Researchers measured PrB6 (Pm-3m, CaB6 type, for Pr) and found that its effective paramagnetic moment is 3.59 μB.
Researchers measured IrF5SF4 (for Ir, 298 K) and found that its effective paramagnetic moment is 1.51 μB.
Researchers measured EuFe4P12 (Im-3, filled skutterudite, per formula unit, one Eu each, for Eu) and found that its effective paramagnetic moment is 6.2 μB.
When Nd (P63/mmc, dhcp (ABAC), from slope below 145 K, for Nd) is measured, the effective paramagnetic moment is 3.45 μB.
When Er0.9Pr0.1 (polycrystal, average per rare-earth atom) is measured, the effective paramagnetic moment is 9.27 μB.
Researchers measured Co3O4 (normal spinel, per Co2+ ion on A-site, bulk, for Co) and found that its effective paramagnetic moment is 4.14 μB.
When NdRhGe (Pnma, TiNiSi type, for Nd) is measured, the effective paramagnetic moment is 3.73 μB.
Researchers measured ErBa2Cu3O7 (oxygen content 7-y, y not stated; fitted above Tc, for Er) and found that its effective paramagnetic moment is 9.2 μB.
When Mn3Al2Ge3O12 (Ia-3d, for Mn) is measured, the effective paramagnetic moment is 5.89 μB.
Researchers measured Fe0.02TaSe2 (4Hb, for Fe, in the basal plane) and found that its effective paramagnetic moment is 0.4 μB.
Researchers measured EuCd (Pm-3m, CsCl type, sample with excess rare earth, for Eu) and found that its effective paramagnetic moment is 7.89 μB.
When U3O8 (average over all U atoms, for U) is measured, the effective paramagnetic moment is 1.39 μB.
When LaCoO3 (perovskite, for Co) is measured, the effective paramagnetic moment is 4.5 μB.
When CeC82 (film, endohedral metallofullerene Ce@C82, solvent-free, Curie-Weiss fit above 190 K, for Ce) is measured, the effective paramagnetic moment is 3.36 μB.
Researchers measured HoH2 (polycrystal, for Ho) and found that its effective paramagnetic moment is 9.9 μB.
When NaReF6 (for Re, 300 K) is measured, the effective paramagnetic moment is 1.57 μB.